Values from experiment

As measured, ZnTe (F-43m, zincblende, 4 K) is found to have a zone-centre TO phonon of 22 meV.
GaSb (300 K) was studied experimentally, and its zone-centre TO phonon equals 26.8 meV.
As measured, PbSe (Fm-3m, cubic) is found to have a zone-centre TO phonon of 5.4 meV.
Ga0.27In0.73P0.40As0.60 (F-43m, zincblende, TO2 mode of alloy) was studied experimentally, and its zone-centre TO phonon equals 28 meV.
GaN was studied experimentally, and its zone-centre TO phonon equals 69 meV.
ZnSe (F-43m, zincblende, 4 K) was studied experimentally, and its zone-centre TO phonon equals 26.4 meV.
As measured, ZnTe (zincblende, 4 K) is found to have a zone-centre TO phonon of 22 meV.
As measured, Si is found to have a zone-centre TO phonon of 63.8 meV.
As measured, Ga0.6In0.4As (film, GaAs-like mode, 300 K) is found to have a zone-centre TO phonon of 31.8 meV.
CdS (P63mc, wurtzite, E1, 300 K) was studied experimentally, and its zone-centre TO phonon equals 29.9 meV.
As measured, Si (Fd-3m, diamond, zone-centre optic phonon, LO and TO degenerate, 298 K) is found to have a zone-centre TO phonon of 64.1 meV.
As measured, Ga0.78In0.22As (film, InAs-like mode, 300 K) is found to have a zone-centre TO phonon of 28.5 meV.
PbS (rock salt, 4 K) was studied experimentally, and its zone-centre TO phonon equals 8.1 meV.